Measured properties

Fe0.961Si0.039 (2 wt% Si) by measurement -> saturation magnetisation 2.1 T